Dithallium sulfide (Tl2S) exhibits a band gap of around 1.2 eV. The accepted value for the band gap of Na2SrGeS4 is 3.8 eV.